Values from experiment

## CaAl4O7 (C2/c, shortest, Al(1) site, for Al-O)
Experimental results
bond length: 1.715 Å

## BaIrO3 (C2/m, 5H, mean over Ir3 octahedron, for Ir-O, 298 K)
Experimental results
bond length: 2.017 Å

## Yb2SiO5 (C2/c, monoclinic, B2/b, average over 7-coordinate Yb1 site, for Yb-O)
Experimental results
bond length: 2.33 Å

## TlBa2(Ca0.83Tl0.17)Cu2O6.75 (P4/mmm, Tl-1212, apical oxygen, displaced Tl site, for Tl-O, 298 K)
Experimental results
bond length: 2.06 Å

## LaSrAlO4 (apical O along c, mixed La/Sr site, for La-O, along c)
Experimental results
bond length: 2.53 Å

## Fe2SiO4 (Fd-3m, spinel, octahedral site, for Fe-O)
Experimental results
bond length: 2.138 Å

## N3P3Br6 (Pnma, P(1)-Br(2), for P-Br)
Experimental results
bond length: 2.158 Å

## CuSbS2 (Pnma, wolfsbergite, for Sb-S)
Experimental results
bond length: 2.42 Å

## Ca2N (R-3m, for Ca-N)
Experimental results
bond length: 2.43 Å

## LaB4 (P4/mbm, UB4 type, shortest metal-boron distance, M-B(1), for La-B)
Experimental results
bond length: 2.818 Å

## Po (simple rhombohedral, for Po-Po)
Experimental results
bond length: 3.35 Å

## KBr (Fm-3m, NaCl structure, for K-Br, 298 K)
Experimental results
bond length: 3.2991 Å

## Rb2Cr2O7 (P-1, triclinic, shortest Rb-O distance, for Rb-O)
Experimental results
bond length: 2.857 Å

## Ag (Fm-3m, fcc, stated as at the melting point, for Ag-Ag)
Experimental results
bond length: 2.89 Å

## NaCrSi2O6 (ureyite, mean over octahedral site, for Cr-O)
Experimental results
bond length: 2 Å

## SrFe2P2 (I4/mmm, ThCr2Si2 type, for Sr-P)
Experimental results
bond length: 3.2 Å

## Li3GaN2 (Ia-3, fluorite-derived, mean over 4 neighbours, for Li-N)
Experimental results
bond length: 2.15 Å

## Lu (to 6 neighbours in same close-packed layer, for Lu-Lu, 298 K)
Experimental results
bond length: 3.505 Å

## Cs6Mo24Se26 (R-3, within Mo(1) triangle, for Mo-Mo)
Experimental results
bond length: 2.645 Å

## BN (hexagonal, for B-N, in the basal plane)
Experimental results
bond length: 1.446 Å

## Eu2SnS5 (Sn2 site, shortest of four bonds, for Sn-S)
Experimental results
bond length: 2.32 Å

## V (Im-3m, bcc, for V-V, 298 K)
Experimental results
bond length: 2.63 Å

## Am2Zr2O7 (Fd-3m, pyrochlore, for Zr-O)
Experimental results
bond length: 2.13 Å

## N2H6SO4 (P212121, N(2)-H(4), uncorrected for riding motion, for N-H)
Experimental results
bond length: 0.989 Å

## H2O (ice, covalent O-H bond, for O-H)
Experimental results
bond length: 1.01 Å

## InF3 (for In-F)
Experimental results
bond length: 2.053 Å

## BaTaO2N (Pm-3m, powder, cubic perovskite, mixed O/N site, six equal bonds, for Ta-(O,N))
Experimental results
bond length: 2.0562 Å

## Gd (hcp, for Gd-Gd)
Experimental results
bond length: 3.55 Å

## KZnBr3(H2O)2 (α, monoclinic, shortest of three Zn-Br distances, for Zn-Br)
Experimental results
bond length: 2.36 Å

## Ca0.9Mg0.1CO3 (R-3c, calcite, for C-O)
Experimental results
bond length: 1.276 Å

## ZrF4 (α, for Zr-F)
Experimental results
bond length: 2.1 Å

## RhS2 (Pa-3, pyrite type, for Rh-S)
Experimental results
bond length: 2.33 Å